Values from experiment

As measured, BaSnS3 (orthorhombic, high-pressure form, quenched from high-pressure synthesis) is found to have a unit cell of a = 8.527 Å, b = 14.515 Å, c = 3.933 Å.
As measured, NdYb3S6 (monoclinic, unique axis c (gamma angle given)) is found to have a unit cell of a = 10.82 Å, b = 11.13 Å, c = 3.9 Å.
As measured, CaBr2(H2O)6 (P321) is found to have a unit cell of a = 8.164 Å, c = 4.016 Å.
Sn (α) was studied experimentally, and its unit cell equals a = 6.489 Å.
LiMn0.5Ti0.5O2 (LiFeO2 structure) was studied experimentally, and its unit cell equals a = 4.216 Å.
As measured, Zn2SiO4 (R-3) is found to have a unit cell of a = 13.92 Å, c = 9.33 Å.
As measured, Ho(OH)2Cl (1s monoclinic) is found to have a unit cell of a = 6.198 Å.
As measured, Pb3(PS4)Br3 (monoclinic) is found to have a unit cell of a = 9.153 Å, b = 10.951 Å, c = 12.795 Å.
As measured, LiScSi2O6 (pyroxene (spodumene structure)) is found to have a unit cell of a = 9.803 Å, b = 8.958 Å, c = 5.352 Å.
As measured, AlAsO4 (P3121, trigonal) is found to have a unit cell of a = 5.03 Å, c = 11.23 Å.
LaNi2Sn2 (I4/mmm, CeAl2Ga2 type) was studied experimentally, and its unit cell equals a = 4.461 Å, c = 10.19 Å.
As measured, NbC (before irradiation) is found to have a unit cell of a = 4.471 Å.
As measured, Cr0.014U0.986 (β-U, 293 K) is found to have a unit cell of a = 10.59 Å, c = 5.634 Å.
Tl2O3 (Ia-3, D5_3 (bixbyite type)) was studied experimentally, and its unit cell equals a = 10.59 Å.
U (Im-3m, γ, bcc, above 776 C) was studied experimentally, and its unit cell equals a = 3.524 Å.
As measured, Li1.25Fe0.25Ti1.5O4 (Fd-3m, spinel, annealed sample) is found to have a unit cell of a = 8.357 Å.
As measured, HNdTiO4 (P4/nmm, deuterated, DNdTiO4) is found to have a unit cell of a = 3.704 Å, c = 12.088 Å.
EuNiSi3 (I4/mmm, polycrystal, ThCr2Si2 type) was studied experimentally, and its unit cell equals a = 4.158 Å, c = 9.636 Å.
Sr3Al12Nd10Si18O18N36 (cubic) was studied experimentally, and its unit cell equals a = 13.329 Å.
As measured, Ta11Ge4Te22 (orthorhombic) is found to have a unit cell of b = 14.044 Å.
As measured, EuSO4 (baryte) is found to have a unit cell of a = 8.333 Å, b = 5.326 Å, c = 6.862 Å.
Sb5O7I (P-6, 2HA, high-temperature phase, above the transition) was studied experimentally, and its unit cell equals a = 6.78 Å, c = 12.86 Å.
As measured, FeB (orthorhombic) is found to have a unit cell of a = 4.05 Å, b = 5.5 Å, c = 2.95 Å.
CrSi (P213, B20 (FeSi type)) was studied experimentally, and its unit cell equals a = 4.629 Å.
As measured, Na3Cs3Si36Al12O96(H2O)73 (Im-3m, zeolite rho (RHO), hydrated) is found to have a unit cell of a = 15.031 Å.
LaNiGa2 (NdNiGa2 type) was studied experimentally, and its unit cell equals a = 4.29 Å, b = 17.83 Å, c = 4.273 Å.
As measured, YNbO4 (monoclinic M-phase (fergusonite-like), crystals in a lithium aluminosilicate glass-ceramic, C2/c setting, 298 K) is found to have a unit cell of a = 7.052 Å, b = 10.979 Å, c = 5.3 Å.
As measured, Co(NH3)6I3 (J2_1 or related cubic structure) is found to have a unit cell of a = 10.91 Å.
Th3Si2 (tetragonal) was studied experimentally, and its unit cell equals a = 7.835 Å, c = 4.154 Å.
As measured, GaP (zincblende, 298 K) is found to have a unit cell of a = 5.451 Å.
Ca(VO)(Si4O10)(H2O)4 (pentagonite) was studied experimentally, and its unit cell equals a = 10.298 Å, b = 13.999 Å, c = 8.89 Å.
As measured, Pu (β, high-temperature phase) is found to have a unit cell of a = 9.284 Å, b = 10.463 Å, c = 7.859 Å.